Laboratory data

composition, source, effective paramagnetic moment [μB]
"PuH3 (hexagonal, for Pu)", lab-measured, 0.63
"HoRh2Si2 (I4/mmm, ThCr2Si2 type, fit above 100 K, for Ho)", lab-measured, 10.6
"GdBa2Cu3O7 (oxygen deficiency delta unspecified; Curie-Weiss fit, for Gd)", lab-measured, 8.05
DyAl1.80Ni0.20 (for Dy), lab-measured, 10.8
Tm2(SO4)3(H2O)8 (for Tm), lab-measured, 7.2
"CeS2 (for Ce, 298 K)", lab-measured, 2.34
"CaPrBaCu3O7 (polycrystal, tetragonal, Curie-Weiss fit with temperature-independent term, for Pr)", lab-measured, 3.4
"Au0.98Mn0.02 (annealed, fit between T0 and 2T0, enhanced by superparamagnetic clustering, for Mn)", lab-measured, 10.6
"Tb2(SO4)3(H2O)8 (for Tb, 300 K)", lab-measured, 9.5
ErS (for Er), lab-measured, 9.09
"BaMn0.33Ti0.67O2.84 (P63/mmc, 6H, for Mn, 253 to 323 K)", lab-measured, 4.5
"Cr2S3 (trigonal, for Cr, 210 to 1100 K)", lab-measured, 4.13
"MnSO4 (powder, α, fit in paramagnetic range up to 250 K, for Mn)", lab-measured, 5.77
"Eu0.25Ca0.75Fe2As2 (I4/mmm, ThCr2Si2 type, Curie-Weiss fit above SDW transition, 0.5 T, for Eu)", lab-measured, 8.03
"MnCl2 (for Mn, 13.9 to 300 K)", lab-measured, 5.73
"UGaRu (P-62m, Fe2P type, modified Curie-Weiss fit, theta -192 K, for U)", lab-measured, 1.7
"CrCl3 (for Cr, 210 to 690 K)", lab-measured, 3.82
"TbS (apparent moment at ordinary temperatures, for Tb)", lab-measured, 9.62
"Tm2O3 (powder, for Tm)", lab-measured, 7.56
"FeOOH (Pnma, α, for Fe)", lab-measured, 6.4
"Gd (apparent moment at ordinary temperatures, for Gd)", lab-measured, 7.95
"YCo2Al2B (Curie-Weiss fit above 100 K, for Co)", lab-measured, 1.42
NdNi2P2 (for Nd), lab-measured, 3.47
"Ca3Fe2(SiO4)3 (andradite, for Fe)", lab-measured, 5.22
Gd2Cl2C2 (for Gd), lab-measured, 7.9
"MnF2 (P42/mnm, rutile, Curie-Weiss fit above about 80 K, for Mn)", lab-measured, 5.98
"Bi1.6Fe0.35Ti2O7 (Fd-3m, pyrochlore, oxygen-deficient, O7-δ; moment at the stated temperature, for Fe, 180 K)", lab-measured, 4.99
"Fe2GeO4 (Fd-3m, spinel, for Fe)", lab-measured, 5.4
"Yb0.78Sc0.22CuAl (P-62m, Fe2P type, high-temperature Curie-Weiss fit, up to 1000 K, for Yb)", lab-measured, 4.3
"VBr2 (at the stated temperature, no Weiss correction, for V, 293 K)", lab-measured, 2.8
"Cs2VCl6 (for V, 300 K)", lab-measured, 1.8
Dy0.4Er0.6Al2 (average over both rare earths), lab-measured, 10